According to lab measurements, Cr2GeC (P63/mmc, H-phase, for Cr-C) has a bond length of 1.99 Å.
In the laboratory, Bi2Mo3O12 (α, shortest Mo-O at Mo2 site, for Mo-O) shows a bond length of 1.72 Å.
According to lab measurements, IrSb2 (P21/c, arsenopyrite type, short metal-metal bond, for Ir-Ir, 298 K) has a bond length of 3.06 Å.
In the laboratory, ReCl5 (P21/c, terminal Cl, for Re-Cl) shows a bond length of 2.244 Å.
In the laboratory, Na1.67Mg0.67Al10.33O17 (β″-alumina, Al(4)-O(1), tetrahedral site, for Al-O) shows a bond length of 1.763 Å.
In the laboratory, BiOCl (Bi-halogen distance within layer, for Bi-Cl) shows a bond length of 3.07 Å.
In the laboratory, Pu5Pt3 (P63/mcm, Mn5Si3 type, shortest, for Pu-Pt) shows a bond length of 2.944 Å.
In the laboratory, Na3CuF6 (for Cu-F) shows a bond length of 1.89 Å.
In the laboratory, Os (P63/mmc, hcp, for Os-Os) shows a bond length of 2.67 Å.
According to lab measurements, Cs2Nb4O11 (Pnn2, mean, tetrahedral Nb, for Nb-O) has a bond length of 1.83 Å.
In the laboratory, BaSO4 (Pnma, baryte, mean of nearest six oxygens, for Ba-O) shows a bond length of 2.8 Å.
In the laboratory, Li5AlO4 (Pmmn, β, for Li-O) shows a bond length of 1.96 Å.
According to lab measurements, Zn(H2O)6Zn3(Re6Se8(CN)6)2(H2O)18 (mean distance, for C-N) has a bond length of 1.167 Å.
According to lab measurements, FeCl2(H2O)2 (C2/m, shorter Fe-Cl bond, for Fe-Cl) has a bond length of 2.488 Å.
In the laboratory, HoP (Fm-3m, NaCl type (B1), for Ho-P) shows a bond length of 2.808 Å.
In the laboratory, KNiF3 (for Ni-F) shows a bond length of 2.01 Å.